Reported measurements

Researchers measured TiCu and found that its unit cell is a = 3.11 Å, b = 3.11 Å, c = 5.89 Å.